Experimental results

KAlSi3O8 (polycrystal, microcline, 298 K) | experimental | thermal conductivity 2.49 W/(m K)
Hf (commercially pure, 0.2-3% Zr, 1273 K) | experimental | thermal conductivity 20.9 W/(m K)
CsI (281 K) | experimental | thermal conductivity 1.17 W/(m K)
Ga0.025(Sn0.25Pb0.25Mn0.25Ge0.25)0.975Te (total thermal conductivity, 573 K) | experimental | thermal conductivity 0.6 W/(m K)
Al (commercial purity, 273 K) | experimental | thermal conductivity 193 W/(m K)
Mg0.98Fe0.02SiO3 (polycrystal, enstatite, mineral aggregate, average over orientations, 298 K) | experimental | thermal conductivity 4.34 W/(m K)
(Dy0.2Ho0.2Er0.2Y0.2Yb0.2)3NbO7 | experimental | thermal conductivity 0.72 W/(m K)
Y2.7Yb0.3Al5O12 (Ia-3d, garnet, 10 at% Yb, approximate) | experimental | thermal conductivity 4.8 W/(m K)
CaF2 (Fm-3m, doped with 1% Yb, 300 K) | experimental | thermal conductivity 6 W/(m K)
Ti0.267Zr0.267Hf0.267V0.1Ta0.1CoSb (polycrystal, half-Heusler, lattice part, n-type, approximate, 923 K) | experimental | thermal conductivity 3 W/(m K)
K (200 K) | experimental | thermal conductivity 104 W/(m K)
SiC (ceramic, typical value) | experimental | thermal conductivity 100 W/(m K)